Laboratory data

By experiment, one obtains for Ge (donor, substitutional, for Bi) a defect level below the conduction band of 12.68 meV.
By experiment, one obtains for SiC (P63mc, 6H, donor, hexagonal site, for N) a defect level below the conduction band of 85 meV.
By experiment, one obtains for Si (substitutional double donor, singly ionised state D+ (+/++), for Se) a defect level below the conduction band of 589 meV.
Measurements on ZnO (donor, for Al) yield a defect level below the conduction band of 53 meV.
Measurements on Si (double donor, singly ionized (+/2+) level, average over thermal donor species, zero-field (Poole-Frenkel corrected), as-grown Czochralski n-type, for oxygen-related thermal donor) yield a defect level below the conduction band of 155 meV.
By experiment, one obtains for Si (donor, ground state (lowest 1S level), for P) a defect level below the conduction band of 45.5 meV.
Measurements on SiC (3C, donor, C site, for N) yield a defect level below the conduction band of 53 meV.
By experiment, one obtains for SiC (P63mc, 4H, donor, cubic site, for N, 298 K) a defect level below the conduction band of 126 meV.